formula, source, cohesive energy [kJ/mol]
"Sn (metallic, enthalpy of atomisation)", measured, 302
"Er (atomisation enthalpy at 298.15 K, 298 K)", measured, 317.1
Ca (sublimation enthalpy to gas), measured, 192
Cr (heat of atomization), measured, 396.6
P (atomisation enthalpy), measured, 315
"Mg (enthalpy of formation of monatomic gas at 298 K, 298 K)", measured, 147.1
"Hf (enthalpy of atomisation, 298 K)", measured, 618
"Pt (heat of sublimation, 298 K)", measured, 565
"Pd (enthalpy of atomization at 25 C, 298 K)", measured, 389
"Pb (heat of sublimation at 25 C, 298 K)", measured, 200
"Na (enthalpy of atomisation at 298 K, 298 K)", measured, 107.32
"MoS2 (P63/mmc, molybdenite-2H, enthalpy of atomisation from thermochemical data, 298 K)", measured, 1488.1